Reported measurements

compound & method & hole mass [m_e] \\
\hline
InSb (F-43m, zincblende, density-of-states, 77 K) & experiment & 0.4 \\
C (diamond, light holes) & experiment & 0.26 \\